Experimental results

- CeTmS3 (CeTmS3 type): density (lab-measured) 5.8 g/cm³
- SiO2 (α-cristobalite): density (lab-measured) 2.32 g/cm³
- SrH2 (Pnma, orthorhombic): density (lab-measured) 3.269 g/cm³
- Yb2Fe17 (P63/mmc, Th2Ni17 type, X-ray density): density (lab-measured) 8.508 g/cm³
- Sr3InP3 (orthorhombic, X-ray density): density (lab-measured) 4.06 g/cm³
- HgNH2Cl (298 K): density (lab-measured) 5.38 g/cm³
- Zn4(PO4)2(OH)2(H2O)3 (spencerite): density (lab-measured) 3.24 g/cm³
- IrB1.35: density (lab-measured) 14.704 g/cm³
- Ta (given as specific gravity): density (lab-measured) 16.654 g/cm³
- HfP: density (lab-measured) 9.742 g/cm³
- NH4V(SO4)2(H2O)12 (cubic alum): density (lab-measured) 1.68 g/cm³
- Fe (ingot iron, 99.9+% purity): density (lab-measured) 7.86 g/cm³
- Ca2Fe(PO4)2(H2O)2 (P-1, messelite, measured specific gravity): density (lab-measured) 3.16 g/cm³
- Mn3(PO4)2(OH)2(H2O)4 (P21, bermanite): density (lab-measured) 2.84 g/cm³
- Ce2(SO4)3(H2O)9 (P63/m): density (lab-measured) 2.888 g/cm³
- Lu (at STP): density (lab-measured) 9.85 g/cm³
- BaHgS2 (orthorhombic): density (lab-measured) 5.92 g/cm³
- Ag3AsS3 (proustite, specific gravity of mineral): density (lab-measured) 5.55 g/cm³
- Ta (specific gravity relative to water, 293 K): density (lab-measured) 16.6 g/cm³
- Co (hexagonal, 293 K): density (lab-measured) 8.836 g/cm³
- Pb(BO2)2 (anhydrous, 293 K): density (lab-measured) 5.598 g/cm³
- Nd (α, 293 K): density (lab-measured) 7.004 g/cm³
- Cu(UO2)2(AsO4)2(H2O)8 (metazeunerite, water content given as 5-8 H2O): density (lab-measured) 3.64 g/cm³
- K2ZrSi2O7 (C2/m, khibinskite, natural mineral, calculated from X-ray cell): density (lab-measured) 3.33 g/cm³